{"formula": "Pd77.5Ag6Si16.5 (amorphous)", "source": "measured", "shear modulus [GPa]": 30}
{"formula": "C (Fd-3m, diamond)", "source": "measured", "shear modulus [GPa]": 530}
{"formula": "Al2SiO5 (sillimanite, Voigt average from single-crystal constants)", "source": "measured", "shear modulus [GPa]": 95.1}
{"formula": "Al (573 K)", "source": "measured", "shear modulus [GPa]": 22.3}
{"formula": "Ti (α cph)", "source": "measured", "shear modulus [GPa]": 43}
{"formula": "MgO (Fm-3m, rock salt, single crystal)", "source": "measured", "shear modulus [GPa]": 155}
{"formula": "Cu (polycrystal, 200 nm grains, severely plastically deformed, fully dense)", "source": "measured", "shear modulus [GPa]": 42}
{"formula": "Ti", "source": "measured", "shear modulus [GPa]": 45}
{"formula": "Au (average value, isotropic, 298 K)", "source": "measured", "shear modulus [GPa]": 30}
{"formula": "Al (minimum over crystal directions)", "source": "measured", "shear modulus [GPa]": 24.1}
{"formula": "NbC0.98 (used for 600 C calculation)", "source": "measured", "shear modulus [GPa]": 193}
{"formula": "NbC0.97 (used for 600 C calculation)", "source": "measured", "shear modulus [GPa]": 217}
{"formula": "MgAl2O4 (Fd-3m, spinel)", "source": "measured", "shear modulus [GPa]": 116.1}
{"formula": "Mo (polycrystal, recrystallized)", "source": "measured", "shear modulus [GPa]": 124}
{"formula": "CdGeAs2", "source": "measured", "shear modulus [GPa]": 28}
{"formula": "NaBr (Fm-3m, rock salt, Hill average of single-crystal elastic constants, 300 K)", "source": "measured", "shear modulus [GPa]": 11.71}
{"formula": "SnSe (α)", "source": "measured", "shear modulus [GPa]": 16}
{"formula": "Sn", "source": "measured", "shear modulus [GPa]": 17}
{"formula": "Al2O3 (density 4000 kg/m3, read from graph)", "source": "measured", "shear modulus [GPa]": 160}
{"formula": "Mg2SiO4 (Fd-3m, ringwoodite (γ), isotropic aggregate average)", "source": "measured", "shear modulus [GPa]": 119}
{"formula": "Ta", "source": "measured", "shear modulus [GPa]": 68.9}
{"formula": "W (annealed, 298 K)", "source": "measured", "shear modulus [GPa]": 158.6}
{"formula": "Ni (220 K)", "source": "measured", "shear modulus [GPa]": 89}
{"formula": "MgAl2O4 (isotropic average from single-crystal moduli, 1000 K)", "source": "measured", "shear modulus [GPa]": 99.8}
{"formula": "CaO (lime, isotropic average, 298 K)", "source": "measured", "shear modulus [GPa]": 81.2}
{"formula": "Al (polycrystal, 99.3% purity)", "source": "measured", "shear modulus [GPa]": 28}
{"formula": "Zr (P63/mmc, hcp, commercially pure (unalloyed reactor grade and grade 702))", "source": "measured", "shear modulus [GPa]": 36.2}
{"formula": "CsCdF3 (Pm-3m, perovskite (cubic), Hill average from single-crystal constants, 298 K)", "source": "measured", "shear modulus [GPa]": 28.04}
{"formula": "Y (P63/mmc, α, hcp)", "source": "measured", "shear modulus [GPa]": 25.6}
{"formula": "CaSO4 (anhydrite, isotropic aggregate value, 298 K)", "source": "measured", "shear modulus [GPa]": 29.3}
{"formula": "KMg3AlSi3O10(OH)2 (phlogopite, natural mineral, Slyudyanka)", "source": "measured", "shear modulus [GPa]": 26.6}
{"formula": "CaSO4 (anhydrite, isotropic average, 298 K)", "source": "measured", "shear modulus [GPa]": 29.3}